Laboratory data

formula	Curie temperature (experimental) [K]
DyFe2H4 (nominal hydrogen content)	385
Pr0.6Ca0.4CoO3 (Pnma, orthorhombic perovskite)	70
Pr2Co15Cr2	790
Rh0.4Co1.6MnSn (Fm-3m, L2_1 Heusler)	770
Ni80Fe20 (cubic)	815
Pd0.9640Ni0.0360	24
La0.3Eu0.4Ba0.3MnO3 (R-3c, polycrystal, rhombohedral)	99
CoCr2O4 (Fd-3m, normal spinel)	97
MnSb (P63/mmc, NiAs type)	583
MnFe2O4 (Fd-3m, polycrystal, spinel, slowly cooled and annealed)	555
Co0.6Zn0.4Fe2O4 (Fd-3m, spinel)	548
Tl0.5La0.5Fe12O19	703
BaRuO3 (cubic perovskite, synthesised at 18 GPa)	60
GdAg0.7In0.3	57
Rh2FeSn	583
Y3Sc0.75Fe4.25O12 (garnet)	365
Fe4(Fe(CN)6)3 (powder, Prussian Blue, hydrate with 14-16 H2O per formula unit)	5.5
Ni	632
Ga0.7Fe2.3O4	620
Rh2MnAl (B2, approximate, canted ferromagnet)	95
CoS1.9Se0.1 (approximate)	94
Fe70Ni30 (Fm-3m, fcc (γ))	250
La0.67Pb0.33Mn0.92Co0.08O3	316
La0.7Ba0.2Ca0.1Mn0.9Sn0.1O3	290
UCu2Ge2 (I4/mmm, ThCr2Si2 type, antiferromagnetic below 25 K)	100
(Ti0.2V0.2Nb0.2Ta0.2Zr0.2)2FeC (MAX phase)	235
CuFe2O4 (spinel)	758
MnSi (P213, B20, long-wavelength helical ferromagnetic order)	29.5
EuFe0.8Ni0.2O2.8F0.2	645
MnAs (P63/mmc, NiAs type (B8_1), first-order transition, on cooling)	307
Nd2Co7Fe7B	918
Ni71.6Al20.8Fe7.6 (Pm-3m, powder, L1_2 (γ'), ball-milled then reordered by annealing)	350